Laboratory data

- Si (high-purity, lightly doped, 300 K): electron mobility (measured) 1360 cm²/(V s)
- Al0.2Ga0.8N (film, 1.1e+19 carriers per cm³, n-type, undoped, as grown by MOCVD, Hall, 298 K): electron mobility (measured) 2.2 cm²/(V s)
- GaAs (F-43m, zincblende): electron mobility (measured) 9750 cm²/(V s)
- C (monolayer, graphene, suspended monolayer, 240 K): electron mobility (measured) 120000 cm²/(V s)
- ZnO (P63mc, 6e+16 carriers per cm³, wurtzite, n-type, unintentionally doped, 298 K): electron mobility (measured) 205 cm²/(V s)
- GaAs (film, n-type MBE, as grown, Nd 7.44e14 and Na 3.14e14 cm-3, Hall, 77 K): electron mobility (measured) 83400 cm²/(V s)
- Mg2Sn0.701Ge0.044Si0.24Sb0.015 (polycrystal, 2.1e+20 carriers per cm³, n-type, Sb-doped, hot-pressed, Hall): electron mobility (measured) 60.6 cm²/(V s)
- SnO2 (P42/mnm, rutile): electron mobility (measured) 250 cm²/(V s)
- Ga2O3 (film, 9.6e+15 carriers per cm³, β, n-type, Si-doped homoepitaxial (001) layer, 298 K): electron mobility (measured) 145 cm²/(V s)
- CoSb3 (3e+18 carriers per cm³, skutterudite, Ni-doped, n-type, Hall, 298 K): electron mobility (measured) 610 cm²/(V s)
- InP (film, 1e+16 carriers per cm³, n-type, unintentionally doped, MBE epitaxial layer, 300 K): electron mobility (measured) 3300 cm²/(V s)
- GaN (peak value versus temperature, free-standing HVPE layer, unirradiated, Hall): electron mobility (measured) 7400 cm²/(V s)
- TbB4 (ceramic, 1e+22 carriers per cm³, single-band analysis, corrected for porosity, Hall, 293 K): electron mobility (measured) 20 cm²/(V s)
- In2O3: electron mobility (measured) 20 cm²/(V s)
- GaAs (film, n-type, below 1e15 net donors per cm3, highest value obtained, vapor phase epitaxy, 77 K): electron mobility (measured) 90000 cm²/(V s)
- InAs (film, 1.5e+19 carriers per cm³, 0.2 um thin layer on GaAs 3 degrees off, Hall): electron mobility (measured) 1800 cm²/(V s)
- InP (1.4e+08 carriers per cm³, Fe-doped semi-insulating, as-grown, Hall): electron mobility (measured) 1597 cm²/(V s)
- SiC (F-43m, film, 3C, epitaxial on Si(100), 296 K): electron mobility (measured) 510 cm²/(V s)
- GaN (film, unintentionally doped n-type, MBE-grown with Bi surfactant, Bi source 550 C, Hall): electron mobility (measured) 3 cm²/(V s)
- GaAs (doped n-type, plasma frequency 274 cm-1, Hall): electron mobility (measured) 2750 cm²/(V s)
- In2O3 (film, 7e+20 carriers per cm³, undoped, ion plated, Hall): electron mobility (measured) 70 cm²/(V s)
- GaN (film, n-type, as-implanted with 1e15 cm-2 Be, unannealed, Hall, 298 K): electron mobility (measured) 63 cm²/(V s)
- GaSb (F-43m, zincblende, 77 K): electron mobility (measured) 10000 cm²/(V s)
- GaAs0.85Sb0.15 (film, epitaxial film on GaAs, 100 K): electron mobility (measured) 1700 cm²/(V s)
- BaTiO3 (perovskite, 300 K): electron mobility (measured) 0.6 cm²/(V s)
- ZnS (approximate value): electron mobility (measured) 120 cm²/(V s)
- As (305 K): electron mobility (measured) 460 cm²/(V s)
- GaAs (film, n-type, S-doped epitaxial layer, 77 K): electron mobility (measured) 50000 cm²/(V s)
- CdS (film, hexagonal, n-type, chemical bath deposited at 85 C, Hall): electron mobility (measured) 118.3 cm²/(V s)
- InAs (guide value, pure material, 300 K): electron mobility (measured) 33000 cm²/(V s)
- Al0.4Ga0.6As (film, undoped n-type, organometallic VPE, substrate removed, approximate, 298 K): electron mobility (measured) 230 cm²/(V s)
- HgS (sphalerite, 298 K): electron mobility (measured) 250 cm²/(V s)